Values from experiment

When CuBr (F-43m, sphalerite (B3), for Cu-Br) is measured, the bond length is 2.464 Å.
When SiO2 (P42/mnm, rutile, mean over the octahedron, for Si-O) is measured, the bond length is 1.778 Å.